Measured properties

According to lab measurements, Al2S3 (γ) has a density of 2.36 g/cm³.
In the laboratory, SiC (approximate) shows a density of 3.2 g/cm³.
In the laboratory, Sr4Sn2Se10 (orthorhombic, 200 K) shows a density of 5.34 g/cm³.
In the laboratory, Na2SO4(H2O)10 (P21/c, mirabilite, from X-ray cell) shows a density of 1.465 g/cm³.